Laboratory data

| compound | transition pressure [kbar], experimental |
|---|---|
| BN (graphite type, to diamond-type BN, listed transformation conditions, 1623 K) | 60 |
| EuO (Fm-3m, Fm3m, to Pm3m structure) | 400 |
| AgCl (Fm-3m, NaCl type, to HgS (cinnabar) structure) | 76 |
| Sb (rhombohedral, to unspecified high-pressure form, 298 K) | 85 |
| Mg2SiO4 (Pnma, olivine, to modified spinel, at 1000 C, 1273 K) | 125 |
| KClO3 | 7.5 |
| CeP (Fm-3m, rocksalt (B1), isostructural to B1 with delocalized Ce 4f) | 55 |
| Hg (α, rhombohedral, to body-centered tetragonal β, 298 K) | 37 |
| TeO2 (P41212, paratellurite, to orthorhombic P2_12_12_1, second-order, rounded value) | 9 |
| Fe2SiO4 (Pnma, olivine (α), to spinel (γ), approximate, 1273 K) | 60 |
| BaF2 (Fm-3m, fluorite, to orthorhombic alpha-PbCl2 structure, 423 K) | 12.5 |
| ZnSe (F-43m, zincblende, to metallic high-pressure phase) | 137 |